Experiments find that Hg (solid) has a cohesive energy of 65 kJ/mol.
Experiment gives Na (atomisation enthalpy at 298.15 K, 298.15 K) a cohesive energy of 109 kJ/mol.
Experiment gives Y (atomization enthalpy of standard state, 298 K) a cohesive energy of 424.7 kJ/mol.
Experiment gives Na (standard enthalpy of atomization, not 0 K) a cohesive energy of 108.2 kJ/mol.
Experiments find that Cu (sublimation enthalpy to atoms) has a cohesive energy of 337.4 kJ/mol.
Experiment gives Ni (sublimation energy at 298 K, 298 K) a cohesive energy of 430 kJ/mol.
Experiments find that PbS has a cohesive energy of 570 kJ/mol.
Experiments find that Os (atomization enthalpy of standard state, 298 K) has a cohesive energy of 787 kJ/mol.
Experiment gives Mg (enthalpy of atomization at 298.15 K, 298.15 K) a cohesive energy of 147.7 kJ/mol.
Experiments find that Li (heat of atomisation) has a cohesive energy of 159 kJ/mol.
Experiment gives Te (hexagonal) a cohesive energy of 192.59 kJ/mol.
Experiment gives Ge (standard atomisation enthalpy at 298 K, 298 K) a cohesive energy of 375 kJ/mol.
Experiment gives Zr (standard enthalpy of vaporization to monatomic gas at 298 K, 298 K) a cohesive energy of 610 kJ/mol.
Experiments find that W (0 K) has a cohesive energy of 848 kJ/mol.
Experiment gives Sn (sublimation enthalpy to atoms at 298 K, 298 K) a cohesive energy of 302.1 kJ/mol.
Experiments find that Eu (atomization enthalpy at 298 K, not 0 K, 298 K) has a cohesive energy of 177.4 kJ/mol.